{"formula": "Mg1.82Fe0.18SiO4 (Imma, wadsleyite)", "source": "measured", "shear modulus [GPa]": 106}
{"formula": "Al", "source": "measured", "shear modulus [GPa]": 26}
{"formula": "SiO2 (amorphous, silica glass, 293 K)", "source": "measured", "shear modulus [GPa]": 31}
{"formula": "SiO2 (quartz, AT-cut plate thickness shear, piezoelectrically stiffened, approximate)", "source": "measured", "shear modulus [GPa]": 29}
{"formula": "Ni2SiO4 (olivine, isotropic average, 298 K)", "source": "measured", "shear modulus [GPa]": 80}
{"formula": "Si2N2O (ceramic, extrapolated to zero porosity, MgO additive)", "source": "measured", "shear modulus [GPa]": 100}
{"formula": "C (Fd-3m, diamond)", "source": "measured", "shear modulus [GPa]": 534}